| Compound | Bandgap (eV) |
|---|---|
| Tl6SeI4 | 1.86 |
| Tl4SiSe4 | 1.7 |